## PrCl3(H2O)7
Experimental results
melting point: 113 °C

## Re2O7
Experimental results
melting point: 290 °C

## CuInSiSe4
Experimental results
melting point: 836 °C

## HSiF3
Experimental results
melting point: -131.2 °C

## MnS (congruent)
Experimental results
melting point: 1610 °C

## Mg
Experimental results
melting point: 651.3 °C

## BeO
Experimental results
melting point: 2440 °C

## H4P2O6
Experimental results
melting point: 70 °C